Reported measurements

As measured, V0.99Zr0.01 (polycrystal, for V, 1578 to 1888 K) is found to have a diffusion prefactor D0 of 72 cm²/s.
As measured, Si (intrinsic, chemical source, for As) is found to have a diffusion prefactor D0 of 24 cm²/s.
Co0.891Ni0.109 (for Ni, 1417 to 1570 K) was studied experimentally, and its diffusion prefactor D0 equals 0.17 cm²/s.
Cu (dilute, for Pt) was studied experimentally, and its diffusion prefactor D0 equals 0.56 cm²/s.
As measured, SiO2 (β-tridymite, 18O tracer, in 0.21 at oxygen, for O, 1343 to 1553 K) is found to have a diffusion prefactor D0 of 1.1e-09 cm²/s.
GaAs (implanted Mg, for Mg) was studied experimentally, and its diffusion prefactor D0 equals 0.00044 cm²/s.
UO2 (non-irradiated, hydrogen probably molecular, for H) was studied experimentally, and its diffusion prefactor D0 equals 0.037 cm²/s.
As measured, CoFe (polycrystal, α, for Fe, 1068 to 1218 K) is found to have a diffusion prefactor D0 of 0.25 cm²/s.